Q: What unit cell has been measured for U0.659Zr0.341Al2 (Fd-3m, MgCu2 type (C15))?
A: a = 7.68 Å.

Q: What unit cell has been measured for CdIn2Se4 (tetragonal chalcopyrite type, second modification, a = 581 pm)?
A: c = 23.26 Å.

Task: give the experimental result for NaAl(SO4)2(H2O)6 (tamarugite).
Answer: unit cell a = 7.353 Å, b = 25.225 Å, c = 6.1 Å

Q: What unit cell has been measured for NaSH (rhombohedral, hexagonal cell, 298 K)?
A: a = 4.46 Å, c = 9.14 Å.

Q: What unit cell has been measured for CaMgAsO4OH (adelite)?
A: a = 7.47 Å, b = 8.94 Å, c = 5.88 Å.

Task: give the experimental result for PuF6 (orthorhombic).
Answer: unit cell a = 9.912 Å, b = 8.942 Å, c = 5.206 Å

Task: give the experimental result for Eu2O3 (hexagonal).
Answer: unit cell a = 3.84 Å, c = 6.14 Å

Q: What unit cell has been measured for Na2CdGe2Se6 (monoclinic)?
A: a = 7.589 Å, b = 13.182 Å, c = 12.069 Å.

Task: give the experimental result for TlSnSe2 (monoclinic).
Answer: unit cell a = 10.86 Å, b = 10.64 Å, c = 15.53 Å

Task: give the experimental result for Pu2S3 (γ, cubic).
Answer: unit cell a = 8.455 Å

Task: give the experimental result for GeS2 (orthorhombic).
Answer: unit cell a = 11.66 Å, b = 22.34 Å, c = 6.86 Å

Q: What unit cell has been measured for LuNiB4 (298 K)?
A: a = 5.789 Å, b = 11.34 Å, c = 3.46 Å.

Q: What unit cell has been measured for SrAl12O19 (P63/mmc, magnetoplumbite)?
A: a = 5.568 Å, c = 21.99 Å.

Task: give the experimental result for NbC (fcc).
Answer: unit cell a = 4.458 Å

Q: What unit cell has been measured for InTm3C (Pm-3m, cubic antiperovskite)?
A: a = 4.805 Å.

Q: What unit cell has been measured for Li3Sb (Fm-3m, β, cubic)?
A: a = 6.56 Å.

Q: What unit cell has been measured for Tl2Ba2CaCu2O8 (body-centered tetragonal)?
A: a = 3.85 Å, c = 29.4 Å.

Task: give the experimental result for NpC (Fm-3m, rock-salt, 300 K).
Answer: unit cell a = 5 Å

Q: What unit cell has been measured for ZnO (P63mc, wurtzite)?
A: a = 3.2 Å, c = 5.2 Å.

Task: give the experimental result for Nd3B2N4 (orthorhombic).
Answer: unit cell b = 6.277 Å

Task: give the experimental result for CaTiO3 (orthorhombic).
Answer: unit cell a = 5.441 Å, b = 7.644 Å, c = 5.381 Å

Task: give the experimental result for CaCl2(H2O)6 (P321, antarcticite).
Answer: unit cell a = 7.876 Å, c = 3.955 Å

Q: What unit cell has been measured for K2MgCa2(SO4)4(H2O)2 (polyhalite)?
A: a = 6.95 Å, b = 8.89 Å, c = 6.95 Å.

Q: What unit cell has been measured for Al2Si2O5(OH)4 (dickite, in natural mixture with sericite)?
A: b = 8.9 Å.

Task: give the experimental result for TaS2 (P-3m1, 1T).
Answer: unit cell a = 3.346 Å, c = 5.859 Å

Q: What unit cell has been measured for K2Hg3Ge2S8 (α, orthorhombic)?
A: b = 9.551 Å.

Q: What unit cell has been measured for CdCr2O4 (Fd-3m, spinel)?
A: a = 8.59 Å.

Task: give the experimental result for CuBe2.35 (Fd-3m, Cu2Mg type (C15)).
Answer: unit cell a = 5.94 Å

Q: What unit cell has been measured for Tl(UO2)(HSeO3)(SeO3) (P21/n setting)?
A: a = 8.364 Å, b = 10.346 Å, c = 9.834 Å.

Q: What unit cell has been measured for Sm2O2SO4 (powder, orthorhombic)?
A: c = 13.14 Å.

Task: give the experimental result for Cr0.82Si0.18 (Pm-3n, A15, beta-Cr3Si phase at 18 at.% Si).
Answer: unit cell a = 4.576 Å

Task: give the experimental result for Cs4(UO2)5(OH)6F8(H2O)8 (cubic).
Answer: unit cell a = 10.14 Å